Laboratory data

## Sr4Yb2Fe2Nb8O30 (tungsten bronze, approximate)
Experimental results
ferroelectric Curie temperature: 10 °C

## LiNbO3 (doped with 5.32 mol% Mg, congruent Li/Nb 0.946)
Experimental results
ferroelectric Curie temperature: 1209 °C

## Ba0.7Sr0.3TiO3
Experimental results
ferroelectric Curie temperature: 40 °C

## K0.49Na0.49Li0.02NbO3 (ceramic, perovskite, textured, F001 40%)
Experimental results
ferroelectric Curie temperature: 430 °C

## LiTaO3
Experimental results
ferroelectric Curie temperature: 650 °C

## SrBi2Nb2O9 (Aurivillius)
Experimental results
ferroelectric Curie temperature: 440 °C

## PbTiO3 (perovskite, cubic to tetragonal)
Experimental results
ferroelectric Curie temperature: 490 °C

## K3Li2Nb5O15 (ceramic, approximate value)
Experimental results
ferroelectric Curie temperature: 425 °C

## Ba1.3Sr3.7Nb10O30 (tungsten bronze type)
Experimental results
ferroelectric Curie temperature: 75 °C

## BaTiO3 (perovskite, paraelectric to tetragonal)
Experimental results
ferroelectric Curie temperature: 120 °C

## Rb2Cd2(SO4)3 (cubic phase I to monoclinic phase II)
Experimental results
ferroelectric Curie temperature: -144 °C

## Sr0.53Ba0.47Nb2O6
Experimental results
ferroelectric Curie temperature: 115 °C

## BaTiO3 (tetragonal-cubic transition)
Experimental results
ferroelectric Curie temperature: 120 °C

## (Pb(Mg0.5W0.5)O3)0.45(PbTiO3)0.55 (perovskite, approximate value, at morphotropic phase boundary composition)
Experimental results
ferroelectric Curie temperature: 60 °C

## PbMg0.233Nb0.467Ti0.3O3
Experimental results
ferroelectric Curie temperature: 130 °C

## Sr2Ta2O7
Experimental results
ferroelectric Curie temperature: -107 °C

## LiNbO3
Experimental results
ferroelectric Curie temperature: 1195 °C

## K0.47Na0.47Li0.06NbO3 (ceramic)
Experimental results
ferroelectric Curie temperature: 460 °C

## Bi0.375Pb0.625Sc0.375Ti0.625O3 (ceramic, perovskite, nanostructured, about 80 nm grains, broadened transition, approximate)
Experimental results
ferroelectric Curie temperature: 442 °C

## CaBi4Ti3.975W0.025O15
Experimental results
ferroelectric Curie temperature: 789 °C

## SrBi2Nb2O9 (layer-structure oxide, ferroelectricity marked uncertain)
Experimental results
ferroelectric Curie temperature: 440 °C

## BiFeO3 (film, rhombohedrally distorted perovskite, approximate, epitaxial film)
Experimental results
ferroelectric Curie temperature: 830 °C

## PbZrO3 (film, perovskite, antiferroelectric to paraelectric transition, film on Pt/mica)
Experimental results
ferroelectric Curie temperature: 229 °C

## Na3Ba3WNb9O30
Experimental results
ferroelectric Curie temperature: 460 °C